Laboratory data

- NbMoTa (polycrystal, bcc, as laser-clad deposit, some gas porosity): bulk modulus (measured) 174 GPa
- Pb(Zn0.3333Nb0.6667)0.92Ti0.08O3 (Hill average from multidomain crystal constants, tentative data): bulk modulus (measured) 102 GPa